Laboratory data

In the laboratory, Ga2TiO5 (pseudobrookite, Cmcm setting, 793 K) shows a unit cell of a = 3.613 Å, b = 9.861 Å, c = 10.102 Å.